| Compound | Bandgap (eV) |
|---|---|
| C6Li | 0 |
| Li2CdSiS4 | 3.76 |
| LiSn | 0 |
| Li2BaSnSe4 | 2.18 |